Reported measurements

InSb (F-43m, zincblende, from lattice constant, for In-Sb, 298 K) | experimental | bond length 2.805 Å